Experimental results

When URu2Si2 is measured, the superconducting temperature is 0.8 K.
Researchers measured LiTi2O4 (Fd-3m, spinel, highest reported value) and found that its superconducting temperature is 13.7 K.
When HgBa2CaCu2O6 (Hg1212, optimally doped) is measured, the superconducting temperature is 127 K.
When Ti0.5V0.5 is measured, the superconducting temperature is 7.8 K.
Researchers measured Nb3Ge (Pm-3n, film, A15, non-equilibrium film) and found that its superconducting temperature is 23 K.
When YBa2(Cu0.99Fe0.01)3O7 (ceramic, oxygen content 7-y) is measured, the superconducting temperature is 89 K.
When Ba2Pt9B6 (Ba2/3Pt3B2 type, hexagonal) is measured, the superconducting temperature is 5.6 K.
Researchers measured VN (cubic) and found that its superconducting temperature is 8.3 K.
Researchers measured TiC0.46 and found that its superconducting temperature is 3.32 K.
Researchers measured Bi2La0.25Pr0.25Ca2.5Cu2O8 (ceramic, 2212, magnetic transition, approximate, sintered in O2, oxygen content not determined) and found that its superconducting temperature is 60 K.
When Cu0.08TiSe2 (P-3m1, 1T, Cu-doped TiSe2) is measured, the superconducting temperature is 4 K.
Researchers measured Nb3Si (Pm-3n, A15) and found that its superconducting temperature is 18.2 K.
Researchers measured NaC2 (pressurized to about 3 GPa, quenched to ambient pressure at low temperature) and found that its superconducting temperature is 5 K.
Researchers measured Nb3Bi (Pm-3n, Cr3Si type, synthesised at high pressure and temperature) and found that its superconducting temperature is 2.25 K.
When DyBa2Cu3O7 (film, 600 A epitaxial layer on La0.667Ca0.333MnO3, transition width 2 K) is measured, the superconducting temperature is 85 K.
When Hf5Re24 (I-43m, A12 (chi phase)) is measured, the superconducting temperature is 5.86 K.
Researchers measured (TaNb)9(HfZrTi)44 (film, bcc, sputtered, nominal composition) and found that its superconducting temperature is 2.77 K.
Researchers measured Nb3Al (Pm-3n, A15, highest of several samples, quenched from melt and annealed) and found that its superconducting temperature is 18.5 K.
When YBa2Cu3O7 (lower of two closely spaced transitions, zero field) is measured, the superconducting temperature is 90.71 K.
When V3Zr3O (Fd-3m, E9_3) is measured, the superconducting temperature is 7.5 K.
When Gd1.2Mo6Se8 (Chevrel) is measured, the superconducting temperature is 5.6 K.
Researchers measured Y0.8Ca0.2Ba2Cu2.85Ni0.15O7 (ceramic, oxygen-defect perovskite, oxygen content 7-delta) and found that its superconducting temperature is 75.8 K.
When Nb3Ge (Pm-3n, A15, ordered crystalline state) is measured, the superconducting temperature is 21.8 K.
Researchers measured Hg (α, bulk) and found that its superconducting temperature is 4.153 K.
When PdH0.96 is measured, the superconducting temperature is 6.3 K.
When SnMo6S7.8O0.2 (Chevrel phase) is measured, the superconducting temperature is 10.1 K.
Researchers measured NbC0.97 (Fm-3m, B1, disordered) and found that its superconducting temperature is 8 K.
Researchers measured Be22Mo and found that its superconducting temperature is 2.5 K.
Researchers measured La1.8Bi0.1Sr0.1CuO4 (tetragonal, midpoint, annealed in air, oxygen content nominal (4-y)) and found that its superconducting temperature is 23 K.
When In0.11WO3 is measured, the superconducting temperature is 2.8 K.
When Fe1.01Se (P4/nmm, β, tetragonal PbO-type) is measured, the superconducting temperature is 8.5 K.
Researchers measured Rh5Ge3 (orthorhombic) and found that its superconducting temperature is 2.12 K.